Laboratory data

Pb4FeSb6S14 (jamesonite, monoclinic, short axis is a) by measurement -> unit cell a = 4.02 Å, b = 19.07 Å, c = 15.74 Å
TmFe10V2 (I4/mmm, ThMn12 type) by measurement -> unit cell a = 8.46 Å, c = 4.76 Å
RhAs (MnP type (B31)) by measurement -> unit cell c = 6.06 Å
GdBa2Cu3O7.08 (orthorhombic, as prepared under 1 atm O2) by measurement -> unit cell a = 3.84 Å, b = 3.9 Å, c = 11.7 Å
InCl2 (orthorhombic) by measurement -> unit cell a = 9.64 Å, b = 10.54 Å, c = 6.85 Å
LiAl(SiO3)2 (β-spodumene (tetragonal), 298 K) by measurement -> unit cell a = 7.53 Å, c = 9.15 Å
UOSe (P4/nmm, PbFCl type) by measurement -> unit cell c = 6.98 Å
Ce0.8Zr0.2O2 (Fm-3m, powder, cubic fluorite, crystallite size about 22 nm, K-alpha2 subtracted) by measurement -> unit cell a = 5.37 Å
NaCl (face-centred cubic) by measurement -> unit cell a = 5.64 Å
C12Sr(NH3)2 (graphite intercalation compound, stacking repeat distance) by measurement -> unit cell c = 6.36 Å
NH4Br (γ (B25), 173 K) by measurement -> unit cell a = 5.71 Å, c = 4.05 Å
Na8Al6Si6O24(CO3) (cubic, nosean-type, high-temperature polymorph, synthetic, grown hydrothermally above 600 C) by measurement -> unit cell a = 9.02 Å
PrFeO3 (Pbnm setting) by measurement -> unit cell a = 5.48 Å, b = 5.58 Å, c = 7.79 Å
Fe3C (orthorhombic) by measurement -> unit cell a = 4.52 Å, b = 5.07 Å, c = 6.74 Å
MnNiSi0.2Ge0.8 by measurement -> unit cell a = 6.05 Å, b = 3.71 Å, c = 7.06 Å
KReO4 (I41/a, tetragonal) by measurement -> unit cell a = 5.66 Å, c = 12.67 Å
Pb2Fe2O5 (δ, tetragonal) by measurement -> unit cell a = 7.79 Å, c = 15.85 Å
Lu2Fe17 (P63/mmc, Th2Ni17 type) by measurement -> unit cell a = 8.39 Å, c = 8.26 Å
LaNi4Cu (polycrystal) by measurement -> unit cell a = 5.03 Å, c = 4.01 Å
YVO4 (I41/amd, zircon type) by measurement -> unit cell a = 7.12 Å, c = 6.29 Å
Zn(HSeO3)2(H2O)4 (monoclinic) by measurement -> unit cell a = 14.68 Å, b = 7.56 Å, c = 11.03 Å
La1.82Sr0.18CuO4 (tetragonal) by measurement -> unit cell a = 3.77 Å, c = 13.25 Å
LiF by measurement -> unit cell a = 4.01 Å
Ca (α, fcc, 298 K) by measurement -> unit cell a = 5.56 Å